Reported measurements

Experiment gives Ta (3d5/2, for Ta) a core-level binding energy of 1735 eV.

Experiments find that LiCl (2s1/2, relative to conduction band bottom, for Cl) has a core-level binding energy of 272.7 eV.